formula, source, linear thermal expansion coefficient [10⁻⁶/K]
Ge28Sb12Se60 (amorphous), experimental, 14
"VO2 (P42/mnm, rutile, along c, 653 K)", experimental, 22
"LiSrAlF6 (P-31c, Cr3+-doped laser crystal, along a)", experimental, 25
"Rh (Fm-3m, fcc, 293 to 373 K)", experimental, 8.3
"Nb (bcc, 873 K)", experimental, 8.3
"YBa2Cu3O7 (nominal oxygen content, along a, 298 to 1200 K)", experimental, 7
"HfMg(WO4)3 (orthorhombic, above 400 K, along b)", experimental, 4.4
"LiAlSi3O8 (polycrystal, 293 to 873 K)", experimental, 0.16
"Mg (polycrystal, 98.5% purity, microwave sintered and extruded, 0.32% porosity)", experimental, 29
Pd (273 to 773 K), experimental, 13
"Mn0.810Ni0.190 (well-annealed alloy, 650 K)", experimental, 48
"Al2O3 (ceramic, commercial cutting grade, 293 to 673 K)", experimental, 8.2
"Co (averaged over directions, 600 K)", experimental, 15
"Al2O3 (R-3c, α, in the basal plane)", experimental, 5.6
MgO (approximate), experimental, 14
"SiC (ceramic, sintered, density 2.98 g/cm3, 293 K)", experimental, 2.5